Laboratory data

| compound | density [g/cm³], experimental |
|---|---|
| InP (cubic) | 4.79 |
| Pb (printed as specific gravity) | 11.34 |
| CaMn2O4 (Pbcm, marokite) | 4.63 |
| Ru (P63/mmc, hcp, 293 K) | 12.36 |
| BaSO4 (barite, gem-quality mineral, from specific gravity) | 4.47 |
| NaH2PO4(H2O) (288 to 298 K) | 2.07 |
| Yb (P63/mmc, hcp (α), 296 K) | 6.903 |
| Li0.61Si2.37Al0.60Fe0.02P0.01O6 (virgilite) | 2.46 |
| Al2O3 (R-3c, corundum, 298 K) | 3.981 |
| Ag3.15Sb0.85 (Pmm2, dyscrasite) | 9.712 |
| BiIO | 7.922 |
| LiGaO2 (Pna21, orthorhombic) | 4.175 |